Reported measurements

Y3Fe5O12 (Ia-3d, garnet, 78 K) by measurement -> magnetic anisotropy constant -0.00224 MJ/m³
Mn0.99Co0.01Fe2O4 (Fd-3m, spinel, K1, 200 K) by measurement -> magnetic anisotropy constant -0.00468 MJ/m³
Y3Fe5O12 (298 K) by measurement -> magnetic anisotropy constant -0.0004 MJ/m³
Fe0.105Co0.099Ni0.796 (K1; composition converted from mass %, 293 K) by measurement -> magnetic anisotropy constant -0.0002 MJ/m³